Measured properties

Experiment gives Ca3SiO5 (298 K) a standard entropy of 169 J/(mol K).

Experiments find that SiC (beta, 298 K) has a standard entropy of 17 J/(mol K).

Experiment gives Hg2Br2 (298 K) a standard entropy of 220 J/(mol K).

Experiment gives Cr2O3 (298 K) a standard entropy of 81 J/(mol K).

Experiment gives MgAl2O4 (Fd-3m, spinel, internally consistent dataset, optimised value, 298 K) a standard entropy of 85 J/(mol K).

Experiment gives Ni(IO3)2 (298 K) a standard entropy of 213 J/(mol K).

Experiment gives B2O3 (crystalline, 298 K) a standard entropy of 54 J/(mol K).

Experiments find that Ag2SeO4 (derived from formation enthalpy and Gibbs energy, 298 K) has a standard entropy of 228 J/(mol K).

Experiments find that TiO2 (298.15 K) has a standard entropy of 50 J/(mol K).

Experiment gives As4O6 (cubic, 298 K) a standard entropy of 214 J/(mol K).

Experiments find that GdVO3 (298 K) has a standard entropy of 108 J/(mol K).

Experiment gives Ba(IO3)2 (298.15 K) a standard entropy of 249 J/(mol K).

Experiment gives B2O3 (amorphous, 298 K) a standard entropy of 79 J/(mol K).

Experiments find that Na3PO4 (tetragonal, 298 K) has a standard entropy of 174 J/(mol K).

Experiments find that U (298.15 K) has a standard entropy of 50 J/(mol K).

Experiment gives SnI2 a standard entropy of 169 J/(mol K).

Experiments find that AgIO3 has a standard entropy of 149 J/(mol K).

Experiments find that BaSe (cubic) has a standard entropy of 91 J/(mol K).

Experiments find that Pb(IO3)2 has a standard entropy of 313 J/(mol K).

Experiment gives CsI (298 K) a standard entropy of 127 J/(mol K).

Experiments find that Ni3B (orthorhombic, 298 K) has a standard entropy of 88 J/(mol K).

Experiment gives AgTlS (298 K) a standard entropy of 133 J/(mol K).

Experiments find that Na2Ti2O5 (298 K) has a standard entropy of 174 J/(mol K).

Experiments find that GdCl3(H2O)6 (monoclinic) has a standard entropy of 392 J/(mol K).

Experiments find that Th3N4 (hexagonal, 298 K) has a standard entropy of 183 J/(mol K).

Experiment gives Y (298 K) a standard entropy of 45 J/(mol K).

Experiments find that BeSO4(H2O)4 (tetragonal, 298 K) has a standard entropy of 234 J/(mol K).

Experiments find that BeCl2 (orthorhombic β, 298 K) has a standard entropy of 76 J/(mol K).

Experiments find that SbCl3 (orthorhombic, 298 K) has a standard entropy of 184 J/(mol K).

Experiments find that S (orthorhombic, 298 K) has a standard entropy of 32 J/(mol K).

Experiment gives KAl3Si3O10(OH)2 (muscovite, Al/Si ordered, 298.15 K) a standard entropy of 288 J/(mol K).

Experiments find that Ta2N (298 K) has a standard entropy of 74 J/(mol K).